Reported measurements

As measured, WO3 (powder, W 4f5/2, C 1s at 284.6 eV, minor oxide in WS2 product, for W) is found to have a core-level binding energy of 37.8 eV.
K2SnF6(H2O) (F 1s, for F) was studied experimentally, and its core-level binding energy equals 685.3 eV.
TiN (2p3/2, C 1s at 284.6 eV, for Ti) was studied experimentally, and its core-level binding energy equals 455.57 eV.
As measured, Cu (3p1/2, for Cu) is found to have a core-level binding energy of 77.1 eV.